Reported measurements

Experiments find that K2ReCl6 (298 K) has a density of 3.3 g/cm³.

Experiments find that NaMg3Al6(OH)4(BO3)3Si6O18 (dravite) has a density of 3 g/cm³.

Experiments find that NpSi2 (I41/amd, tetragonal, C_c (ThSi2 type), calculated from lattice constants) has a density of 9 g/cm³.

Experiments find that NiFe2O4 (trevorite, natural mineral, minor Fe, Mg and silica impurity) has a density of 5.2 g/cm³.